## KCl (cubic, 298 K)
Lab-measured results
elastic constant C44: 6.31 GPa